Values from experiment

[measured] Rh (dissociative, zero-coverage limit, for H2): heat of adsorption = 117 kJ/mol
[measured] Al2O3 (differential heat near zero coverage, from helium, chromatographic adsorbent, for CH4): heat of adsorption = 13 kJ/mol
[measured] W (dissociative adsorption, for CO): heat of adsorption = 389 kJ/mol
[measured] W ((110) face, desorption energy, coverage 0-0.25, for Xe, 27 K): heat of adsorption = 18 kJ/mol
[measured] Ni ((110) face, initial heat, given as desorption activation energy, for O2): heat of adsorption = 485 kJ/mol
[measured] Pd ((111) face, initial heat, low coverage, for CO): heat of adsorption = 149 kJ/mol
[measured] CsCl (second-law, tracer amounts, for TcCl4): heat of adsorption = 75 kJ/mol
[measured] Ag ((111) face, molecular, initial, for CO): heat of adsorption = 14 kJ/mol